Values from experiment

composition & method & refractive index \\
\hline
ZnS (at 490 nm, hexagonal, in the basal plane) & experiment & 2.428 \\
LiNbO3 (along c) & experiment & 2.15 \\
NH4Al(SO4)2(H2O)12 (Pa-3, at 589 nm, tschermigite) & experiment & 1.457 \\
CsCl (at 589 nm, eight-coordinate) & experiment & 1.642 \\